{"formula": "Xe (solid, from data up to 2 GPa, 0 K)", "source": "lab-measured", "bulk modulus [GPa]": 3.65}
{"formula": "Ca5(PO4)3F (fluorapatite, isotropic polycrystal average)", "source": "lab-measured", "bulk modulus [GPa]": 86.5}
{"formula": "Fe (α, adiabatic, 298 K)", "source": "lab-measured", "bulk modulus [GPa]": 166.7}
{"formula": "Bi", "source": "lab-measured", "bulk modulus [GPa]": 32.6}